{"formula": "AlBr3 (298 K)", "source": "measured", "formation enthalpy [kcal/mol]": -122.16}
{"formula": "BeS (F-43m, powder, sphalerite)", "source": "measured", "formation enthalpy [kcal/mol]": -56.1}
{"formula": "Cr2N (298.15 K)", "source": "measured", "formation enthalpy [kcal/mol]": -30.8}
{"formula": "SrI2 (298 K)", "source": "measured", "formation enthalpy [kcal/mol]": -134}
{"formula": "TiO2 (I41/amd, anatase, 298 K)", "source": "measured", "formation enthalpy [kcal/mol]": -224.6}
{"formula": "ThN (derived using literature Th3N4 formation enthalpy and assumed heat capacity change, 298 K)", "source": "measured", "formation enthalpy [kcal/mol]": -90.6}
{"formula": "Mg4Al10Si7O31(OH)4 (yoderite, 298 K)", "source": "measured", "formation enthalpy [kcal/mol]": -4271.2}
{"formula": "SnO2 (crystalline oxide)", "source": "measured", "formation enthalpy [kcal/mol]": -137.8}